formula	piezoelectric coefficient d22 (measured) [pC/N]
LiTaO3 (trigonal 3m)	7